Researchers measured Cr2O3 (298 K) and found that its formation enthalpy is -269 kcal/mol.